{"formula": "CdSe (F-43m, zincblende)", "source": "experimental", "pressure slope of the gap [meV/GPa]": 58}
{"formula": "GaN (P63mc, wurtzite, hydrostatic pressure)", "source": "experimental", "pressure slope of the gap [meV/GPa]": 37}